Reported measurements

According to lab measurements, Ni (polycrystal, for Ni, 1223 to 1473 K) has a diffusion prefactor D0 of 3.44 cm²/s.

In the laboratory, Cu (for Au, 979 to 1283 K) shows a diffusion prefactor D0 of 0.15 cm²/s.